formula	longitudinal speed of sound (experimental) [km/s]
LiBaF3 (cubic, Hill average of single-crystal elastic constants, 293 K)	5.082
GaAs (298 K)	5.09
Ba0.075Sr0.025Yb0.1Co4Sb12 (Im-3, polycrystal, filled skutterudite, 99.4% dense, ball milled and hot pressed, 298 K)	4.65
KAlSi3O8 (microcline, along [100])	5.1
CaCO3 (calcite, isotropic polycrystal average)	6.64
Na0.65WO3 (cubic, Hill average from measured single-crystal constants, 431 K)	6.206
ZnSe (cubic, along [111], 300 K)	4.75
Al2O3 (α, along [001])	11.15
Zn (polycrystal, textured drawn bar, 15 deg from bar axis)	4.29
TiB2 (ceramic)	11.3
Co2SiO4 (Pnma, olivine, Hill average of single-crystal constants, 298 K)	7.004
Zn4Si2O7(OH)2(H2O) (Imm2, hemimorphite, isotropic aggregate, Hashin-Shtrikman average, 298 K)	5.61
Na (Im-3m, bcc, along [110])	3.72
BaO (along [100], 293 K)	4.6921
MgSiO3 (perovskite, isotropic average from elastic moduli, 298 K)	10.94
C (Fd-3m, diamond, natural diamond)	18.5